Measured properties

Ti2O3 (α, 298 K) by measurement -> formation enthalpy -1518 kJ/mol
CrN (298.15 K) by measurement -> formation enthalpy -117.15 kJ/mol
CuTlSe2 (298 K) by measurement -> formation enthalpy -97.91 kJ/mol
Mn3O4 (298 K) by measurement -> formation enthalpy -1380 kJ/mol